Pd (dilute 57Co(57Fe) impurity in the bulk lattice; shift of K4Fe(CN)6 absorber relative to this source matrix, for Fe) by measurement -> isomer shift -0.22 mm/s